Experiments find that SnO2 (cassiterite) has a density of 6.85 g/cm³.
Experiment gives B10H14 (monoclinic, 298 K) a density of 0.94 g/cm³.
Experiments find that CaAl2Si2O8 (anorthite, natural crystals from drusy cavities, slightly impure) has a density of 2.756 g/cm³.
Experiments find that SrS (288 to 298 K) has a density of 3.7 g/cm³.
Experiment gives Mg(ClO4)2 (298 K) a density of 2.6 g/cm³.
Experiment gives Hg2Cl2 (calomel, measured specific gravity) a density of 7.15 g/cm³.
Experiments find that Ru (73 K) has a density of 12.387 g/cm³.
Experiment gives SiO2 (amorphous, film, thermally grown, dry oxidation) a density of 2.27 g/cm³.
Experiment gives K2Pb(SO4)2 (trigonal, directly measured density) a density of 4.33 g/cm³.
Experiment gives H2O (ice, hexagonal) a density of 0.9167 g/cm³.
Experiment gives NaCl (450 K) a density of 2.118 g/cm³.
Experiment gives Cu2Se (cubic) a density of 6.71 g/cm³.
Experiment gives NaCa2Mn2(AsO4)3 (manganberzeliite) a density of 4.21 g/cm³.
Experiment gives RbCu4S3 (P4/mmm, tetragonal) a density of 4.975 g/cm³.
Experiment gives CaCO3 (powder, relative density, ground natural limestone) a density of 2.71 g/cm³.
Experiments find that MgI2 (hexagonal) has a density of 4.43 g/cm³.
Experiment gives CaBe2(PO4)2 (hurlbutite) a density of 2.88 g/cm³.
Experiment gives Th3Ge2 (P4/mbm, tetragonal) a density of 10.48 g/cm³.
Experiments find that CoSbS (Pmn21, costibite, calculated from X-ray cell) has a density of 6.89 g/cm³.
Experiments find that Ti (initial density of shock samples) has a density of 4.5 g/cm³.
Experiment gives Ni0.488Fe0.512 (50% Ni by weight) a density of 8.25 g/cm³.
Experiment gives SiO2 (amorphous, lechatelierite (fused silica)) a density of 2.2 g/cm³.
Experiment gives Si3N4 (reinforcement fibre or whisker) a density of 3.2 g/cm³.
Experiment gives Ca70Al30 (amorphous) a density of 1.85 g/cm³.